compound	activation energy of diffusion (experimental) [kJ/mol]
Na (bcc, high-temperature part of curved Arrhenius plot, for Na, 194 to 370 K)	48
Fe (Fm-3m, γ, for Ni)	282
ThO2 (Fm-3m, fluorite, extrinsic, for O)	74
Fe (Im-3m, bcc, interstitial diffusion, for C)	80
Ni52.0Al48.0 (Pm-3m, B2, for In)	322
Pr (polycrystal, α, for Fe, 885 to 1060 K)	39
Fe (α, volume diffusion, for Co, 973 to 1123 K)	226
Cu (polycrystal, for Tb, 1043 to 1253 K)	115
Mo (chemical diffusion, solid solution range, for N, 1573 to 2273 K)	109
Zn (for Cu)	125
Ge (for Ge, 1003 to 1189 K)	291
Fe0.547Ni0.453 (polycrystal, for W)	320
MgO (for O)	259
Ag (for In, 553 to 838 K)	169
KAlSi3O8 (sanidine, 4He, natural mineral, sample 2, 45 um grains, for He)	92
Si (dilute, for Al)	329
Ti0.6V0.4 (polycrystal, for U, 1173 to 1673 K)	207
Eu (Im-3m, bcc, for Eu)	144
Mn0.206Ti0.794 (polycrystal, for Ti, 1083 to 1523 K)	208
Al0.2083Ni0.7416Ti0.0501 (for Ni, 1173 to 1573 K)	260
V (for C, 435 K)	114
InSb (for Se, 470 to 720 K)	125
CaO (single crystal and polycrystal, for Ca, 1173 to 1873 K)	339
(NH4)3PMo12O40 (14.5 um particles, for Cs)	46
Cu (for Sb, 993 to 1288 K)	182
Ni (Fm-3m, fcc, for H)	39
Ni (for H, 500 to 1000 K)	39
Fe (Fm-3m, polycrystal, γ, for Mn, 1193 to 1553 K)	262
Fe (bcc, paramagnetic ferrite, for Fe)	240
Fe (γ, chemical diffusion, 0-0.59 at% Mo, for Mo, 1423 to 1533 K)	247
Fe3C (cementite, approximate fit to combined published data, for C)	173
Fe (γ, for Hf, 1371 to 1625 K)	407